Values from experiment

## Ba0.78Cs0.22BiO3 (Pm-3m, cubic perovskite, 298 K)
Measured results
unit cell: a = 4.341 Å